Measured properties

In the laboratory, CrO2 (298 K) shows a standard entropy of 51 J/(mol K).